Reported measurements

## LiSn (2m site, for Sn, 298 K)
Measured results
quadrupole splitting: 0.43 mm/s

## Fe3O4 (Fd-3m, magnetite, 491 kOe sextet, stoichiometric, for Fe, 298 K)
Measured results
quadrupole splitting: 0.12 mm/s

## FeGa2O4 (Fd-3m, spinel, black, 48 h in vacuum at 1000 °C, for Fe, 300 K)
Measured results
quadrupole splitting: 1.3 mm/s

## (BrF2)(AuF4) (for Au, 4.2 K)
Measured results
quadrupole splitting: 1.82 mm/s

## Sm2BaZn0.99Fe0.01O5 (Pnma, powder, additional doublet, besides main one near 0.8 mm/s, for Fe, 298 K)
Measured results
quadrupole splitting: 1.37 mm/s

## CuFe0.5Ge0.5S2 (I-42m, briartite, for Fe)
Measured results
quadrupole splitting: 2.56 mm/s

## Ho2BaZnO5 (powder, dilute Fe dopant at Zn site, for Fe)
Measured results
quadrupole splitting: 0.83 mm/s

## SnICl (for Sn)
Measured results
quadrupole splitting: 0.6 mm/s

## Fe0.91C0.09 (martensite, Fe without nn or nnn C, for Fe, 77 K)
Measured results
quadrupole splitting: 0.06 mm/s

## Fe3(PO4)2(H2O)8 (vivianite, Fe2+, Fe(2) site, for Fe, 298 K)
Measured results
quadrupole splitting: 2.96 mm/s

## GdCo3.9Fe0.1B (2c site, for Fe, 298 K)
Measured results
quadrupole splitting: 1.028 mm/s

## LaNiSn (orthorhombic, Sn on the Sn site, for Sn, 298 K)
Measured results
quadrupole splitting: 0.43 mm/s